Forbidden gap
- PuAl2: 0 eV
- NaAl(MoO4)2: 4.5 eV
- Ce3Al11: 0 eV
- NiAl2O4: 3.34 eV
- Al2Te3: 2.5 eV
- Al2O3 (sapphire): 9.0 eV